Measured properties

Task: give the experimental result for CsI (Tl-doped).
Answer: refractive index 1.84

Q: What refractive index has been measured for In0.53Ga0.47As (at 1550 nm)?
A: 3.59.